Laboratory data

As measured, UO3 (δ) is found to have a density of 6.67 g/cm³.

As measured, Mo2C (cph (L'_3), theoretical, from lattice parameters, 293 K) is found to have a density of 9.18 g/cm³.

As measured, Ta2Al is found to have a density of 12.774 g/cm³.

As measured, WP2 is found to have a density of 9.17 g/cm³.

Mo2C (hexagonal) was studied experimentally, and its density equals 8.9 g/cm³.

CrB2 (hexagonal) was studied experimentally, and its density equals 5.22 g/cm³.

As measured, Zr(SO4)2(H2O) (P21/c, α) is found to have a density of 2.84 g/cm³.

CuPb4(SO4)O2(OH)4(H2O) (elyite, X-ray density) was studied experimentally, and its density equals 6.232 g/cm³.